Measured properties

Experiments find that Zn (291 K) has a resistivity of 6.057 μΩ cm. Experiments find that W2N (β, 298 K) has a resistivity of 71 μΩ cm. Experiment gives Ag (residual resistivity subtracted, 150 K) a resistivity of 0.74 μΩ cm. Experiments find that Ag (electrical conductivity, 273 K) has a resistivity of 1.5 μΩ cm. Experiment gives TbB12 (298 K) a resistivity of 12 μΩ cm. Experiments find that Pr (ideal, residual resistivity subtracted, 273 K) has a resistivity of 64 μΩ cm. Experiment gives Au (approximate value) a resistivity of 2.4 μΩ cm. Experiment gives Fe0.942Si0.058 (grain-oriented) a resistivity of 47 μΩ cm. Experiments find that Cu3P (273 K) has a resistivity of 140 μΩ cm. Experiment gives ZrC0.82 (polycrystal, pressed and sintered, 298 K) a resistivity of 123.6 μΩ cm. Experiment gives HfB2 (probably sintered sample, 298 K) a resistivity of 12 μΩ cm. Experiment gives Rh (ideal part, residual resistivity 0.0084 uohm cm separated, 160 K) a resistivity of 2.12 μΩ cm.